Laboratory data

compound & method & bond length [Å] \\
\hline
BaI2 (Pnma, PbCl2 type, for Ba-I) & experiment & 3.59 \\
In4Se3 (average In(III)-Se distance, for In-Se) & experiment & 2.69 \\